Experimental results

Ti0.65Zr0.10Nb0.25 (quenched) | experimental | superconducting temperature 7.7 K
YBa2Cu3O7 (oxygen content 7-x) | experimental | superconducting temperature 90 K
Bi2Ir (quenched) | experimental | superconducting temperature 3.96 K
SmFeAsO0.85 (zero resistance) | experimental | superconducting temperature 50 K
TmNi2B2C (body-centred tetragonal) | experimental | superconducting temperature 10.6 K
PdTe2.3 (CdI2 type) | experimental | superconducting temperature 1.85 K
Mo0.5Pd0.5 (A3) | experimental | superconducting temperature 3.52 K
CaTl3 | experimental | superconducting temperature 2 K
Nb3S4 (hexagonal) | experimental | superconducting temperature 4 K
HoBa2Cu3O7 (nominal O7) | experimental | superconducting temperature 88 K
UPt3 | experimental | superconducting temperature 0.4 K
TlBa2Ca2Cu3O9 (tetragonal, slight oxygen excess) | experimental | superconducting temperature 123 K
IrMo3 (P42/mnm, D8b) | experimental | superconducting temperature 6.8 K
Tl0.8Pr0.6Sr1.6CuO5 (oxygen-deficient) | experimental | superconducting temperature 40 K
La | experimental | superconducting temperature 4.88 K
SmFeAsO0.9F0.1 (film, 90% resistance criterion, nominal composition, epitaxial on CaF2(001), inhomogeneous F doping, 11 K wide transition) | experimental | superconducting temperature 35 K
Hg0.8Tl0.2Ba2CaCu2O6.573 (ceramic, zero resistance, as sintered) | experimental | superconducting temperature 120 K
O0.105Pd0.285Zr0.61 | experimental | superconducting temperature 2.09 K
Sr0.4K0.6BiO3 | experimental | superconducting temperature 12 K
PbSr2CaCu2O7 (orthorhombic, highest Tc) | experimental | superconducting temperature 70 K
TaN (film) | experimental | superconducting temperature 4.84 K
La (hexagonal) | experimental | superconducting temperature 4.9 K
YBa2Cu3O7 (orthorhombic, midpoint of diamagnetic transition) | experimental | superconducting temperature 92 K
NbN1.021 (Fm-3m, polycrystal, delta, B1 (rock-salt), sintered from powder, transition width 0.5 K) | experimental | superconducting temperature 9.7 K
LaO0.9F0.2FeAs (approximate value) | experimental | superconducting temperature 28.5 K
Cu1.2Mo6S8 (Chevrel, sulphur content 8-y) | experimental | superconducting temperature 5.6 K
YBa2Cu3O7 (film, zero resistance, CVD film on SrTiO3) | experimental | superconducting temperature 89 K
Pr(Rh0.85Ru0.15)4B4 (I41/acd, LuRu4B4 type) | experimental | superconducting temperature 2.3 K
CaIr2 | experimental | superconducting temperature 6.15 K
HgBa2Ca4Cu5O12 (tetragonal, oxygen content 12+delta) | experimental | superconducting temperature 110 K
HgBa2CuO4 (P4/mmm, approximate maximum value) | experimental | superconducting temperature 90 K
YBa2Cu4O8 (polycrystal, 1-2-4, onset, O2-HIP at 980 C, 38.0% superconducting volume fraction) | experimental | superconducting temperature 81 K